{"formula": "YBa2Cu3O6.0 (powder, plane Cu2 site, saturation value, for Cu, in the basal plane)", "source": "measured", "ordered moment [μB]": 0.48}
{"formula": "RbMnF4 (low temperature, for Mn)", "source": "measured", "ordered moment [μB]": 2.5}
{"formula": "PrBa2Cu3O7 (saturated moment, for Pr)", "source": "measured", "ordered moment [μB]": 0.74}
{"formula": "Nd3Co13B2 (1a site, for Nd, 295 K)", "source": "measured", "ordered moment [μB]": 1.7}
{"formula": "URu2Si2 (approximate, small-moment phase with hidden order, for U, along c)", "source": "measured", "ordered moment [μB]": 0.03}
{"formula": "NpS (NaCl type, for Np)", "source": "measured", "ordered moment [μB]": 0.9}
{"formula": "Fe0.5Ni0.5 (disordered, for Fe, 300 K)", "source": "measured", "ordered moment [μB]": 2.5}
{"formula": "HoMnO3 (hexagonal YMnO3 type, for Mn)", "source": "measured", "ordered moment [μB]": 3.5}